For CePt5, the band gap is zero.

UPtGa is a metallic conductor, and has no band gap.